Laboratory data

## Cu (for O, 1223 to 1313 K)
Measured results
activation energy of diffusion: 0.67648 eV

## C (Fd-3m, diamond, effective, trap-limited, deuterium from microwave plasma, 8e19 cm-3 boron, homoepitaxial, for H)
Measured results
activation energy of diffusion: 1.41 eV

## Tl2Ba2Ca2Cu3O10 (oxygen in-diffusion, nominal oxygen content, for O)
Measured results
activation energy of diffusion: 1.6 eV

## KBr (for Br, 673 to 973 K)
Measured results
activation energy of diffusion: 2.61 eV

## CsF (Fm-3m, NaCl structure, for Cs, 753 to 913 K)
Measured results
activation energy of diffusion: 1.67 eV

## InSb (for In, 673 to 773 K)
Measured results
activation energy of diffusion: 1.45 eV

## Ti0.99Mo0.01 (β, for Mo, 1211 to 1521 K)
Measured results
activation energy of diffusion: 1.0407 eV

## Si (for Ge)
Measured results
activation energy of diffusion: 5.48 eV

## Nb (bcc, dilute limit, for T)
Measured results
activation energy of diffusion: 0.135 eV

## GaAs (intrinsic diffusivity, for S)
Measured results
activation energy of diffusion: 2.6 eV

## HgTe (for Hg)
Measured results
activation energy of diffusion: 0.58 eV

## Si (intrinsic, for As)
Measured results
activation energy of diffusion: 4.05 eV